| composition | unit cell, measured |
|---|---|
| PbLa2Se4 (I-43d, Th3P4 type) | a = 9.066 Å |
| Pb5(VO4)3Cl (P63/m, powder, apatite) | a = 10.32 Å, c = 7.33 Å |
| Li0.9Sc0.9Zr0.1O2 (I41/amd, tetragonal) | a = 4.18 Å, c = 9.419 Å |
| Cu2Al4O7 (F-43m) | a = 8.09 Å |
| Fe2F5(H2O)7 (triclinic, 298 K) | a = 6.582 Å, b = 8.988 Å, c = 10.542 Å |
| Mn3N2 (face-centered tetragonal rock salt-type) | c = 12.13 Å |
| Co2TiO4 (Fd-3m, spinel) | a = 8.445 Å |
| PbWO4 (I41/a, stolzite) | a = 5.463 Å, c = 12.055 Å |
| Cu2ZnSiSe4 (orthorhombic, wurtzite-derived) | c = 6.455 Å |
| Na6.39Ca3.61(SO4)6Cl1.61 (P63/m, apatite) | a = 9.542 Å, c = 6.843 Å |
| Tl3Ir(NO2)6 | a = 10.75 Å |
| Fe0.75Ge0.25 (P63/mmc, Mg3Cd type (DO19)) | a = 5.185 Å, c = 4.234 Å |
| InFe2O4 (R-3m, (1,1)-type) | c = 26.08 Å |
| LiZn (Fd-3m, B32 (NaTl type)) | a = 6.209 Å |
| Yb5As3 (P63/mcm, powder, Mn5Si3 type, As-rich composition) | a = 8.445 Å, c = 6.618 Å |
| CuLa3GeSe7 (hexagonal) | a = 10.725 Å |
| Ta4Co2O (Fd-3m, eta (filled Ti2Ni type)) | a = 11.54 Å |
| GdPt (FeB type) | a = 5.574 Å, b = 4.458 Å, c = 7.164 Å |
| MgAl2Si3O10 | a = 5.182 Å, c = 5.36 Å |
| Bi3O(OH)(PO4)2 (petitjohnite) | a = 9.789 Å, b = 7.25 Å, c = 6.866 Å |
| Po (cubic) | a = 3.352 Å |
| Mn0.110Ag0.890 (annealed and air-quenched solid solution, 297 K) | a = 4.086 Å |
| Fe7W6 (R-3m, μ) | a = 4.755 Å, c = 25.83 Å |
| Sr (Im-3m, γ (bcc), phase stable above 878 K) | a = 4.87 Å |
| PbCdO3 (Ia-3, cubic) | a = 10.453 Å |
| AuEr (Pm-3m, CsCl type, 298 K) | a = 3.535 Å |
| Mg2Cu6Al5 (D8c, approximate composition) | a = 8.31 Å |
| Bi7CuPb3S10Se4 (nordströmite) | a = 17.97 Å, b = 4.11 Å, c = 17.62 Å |
| PuBr3 | a = 12.57 Å, b = 4.11 Å, c = 9.13 Å |
| (NH4)2Mn(SO4)2(H2O)6 (Tutton salt, monoclinic) | b = 12.66 Å |
| Cu2NiSnSe4 (cubic) | a = 5.705 Å |
| BaSc0.5U0.5O3 ((NH4)3FeF6 type) | a = 8.49 Å |